Reported measurements

SmS (Fm-3m, NaCl type, along [111]) by measurement -> Poisson's ratio 0.27
Cu by measurement -> Poisson's ratio 0.38
Co (P63/mmc, hexagonal close-packed (ε)) by measurement -> Poisson's ratio 0.31
KCoF3 (Pm-3m, perovskite, Hill average of measured single-crystal constants, 298 K) by measurement -> Poisson's ratio 0.29
Cu (polycrystal, electrolytic tough pitch, 298 K) by measurement -> Poisson's ratio 0.33
MgF2 (P42/mnm, rutile, Hill average from single-crystal constants, 293 K) by measurement -> Poisson's ratio 0.27
Au (polycrystal, pure, annealed) by measurement -> Poisson's ratio 0.42
Ti3AlCN (312 MAX phase) by measurement -> Poisson's ratio 0.21